composition & method & thermal conductivity [W/(m K)] \\
\hline
Pt (1400 K) & experiment & 81 \\
K (Im-3m, bcc, 294 K) & experiment & 97 \\
SiC (ceramic, alpha, sintered, 873 K) & experiment & 50 \\
Bi2Te3 (approximate, doped thermoelectric material, 298 K) & experiment & 2 \\
CaSO4 (anhydrite, orthorhombic, tensor component k11, 298 K) & experiment & 5.6 \\
Ni0.78Cr0.22 (873 K) & experiment & 23 \\
Fe (Im-3m, α, 700 K) & experiment & 49 \\
Fe (α, 300 K) & experiment & 80 \\
Fe0.894Cr0.100Mo0.006 (polycrystal, bcc, smoothed by linear fit, 330 K) & experiment & 32 \\
Al2O3 (hexagonal, 978 K) & experiment & 7.5 \\
Cu & experiment & 395 \\
BeO (ceramic, 99.5% BeO) & experiment & 208 \\
ThO2 (Fm-3m, fluorite, 1473 K) & experiment & 2.5 \\
CrSi2 (300 K) & experiment & 11 \\
VB2 (1300 K) & experiment & 42 \\
ZnSe (F-43m, zincblende, Cr2+-doped laser crystal) & experiment & 18 \\
Si3N4 (ceramic, gas-pressure sintered at 1900 C, unseeded) & experiment & 77 \\
Ba8Ga16Sn30 (clathrate-I, n-type, 298 K) & experiment & 0.4 \\
Al6Si2O13 (ceramic, 373 K) & experiment & 6 \\
Al2O3 (ceramic, 773 K) & experiment & 11 \\
Zn (113 K) & experiment & 116 \\
PbTe (bulk, approximate, 300 K) & experiment & 2.4 \\
TiSi2 (293 K) & experiment & 46 \\
CrN (Fm-3m, B1) & experiment & 12 \\